Laboratory data

In the laboratory, K4Fe(CN)6(H2O)3 (monoclinic) shows a unit cell of a = 9.38 Å, b = 16.84 Å, c = 9.4 Å.
According to lab measurements, PbMoO4 (wulfenite) has a unit cell of a = 5.435 Å, c = 12.11 Å.
In the laboratory, Li0.12Na0.88Ta0.25Nb0.75O3 (ceramic, orthorhombic P21ma, initial ceramic, minor phase beside R3c) shows a unit cell of a = 5.555 Å, b = 7.747 Å, c = 5.489 Å.
According to lab measurements, GdAl2 (Fd-3m, MgCu2 type (C15)) has a unit cell of a = 7.903 Å.
In the laboratory, Al(PO3)3 (monoclinic) shows a unit cell of a = 10.423 Å, b = 18.687 Å, c = 9.222 Å.
In the laboratory, ErSnTe2 (orthorhombic) shows a unit cell of a = 4.67 Å, b = 9.4 Å, c = 11.13 Å.
According to lab measurements, (UO2)3(PO4)O(OH)(H2O)3 (P42/mbc) has a unit cell of a = 14.015 Å, c = 13.083 Å.
In the laboratory, SrCo0.7Al0.1Fe0.2O2.52 (Pm-3m, ceramic, cubic perovskite, vacuum quenched) shows a unit cell of a = 3.914 Å.